Measured properties

[measured] Fe3C (cementite, paramagnetic state, from equation-of-state fit): pressure derivative of the bulk modulus = 4.68
[measured] TiO2 (tetragonal, adiabatic modulus): pressure derivative of the bulk modulus = 6.9